Laboratory data

[lab-measured] Eu5Sn3S12 (Pmc21, shortest bond at Eu(2) site, for Eu-S): bond length = 2.87 Å
[lab-measured] SiO2 (P41212, α-cristobalite, mean over SiO4 tetrahedron, for Si-O): bond length = 1.606 Å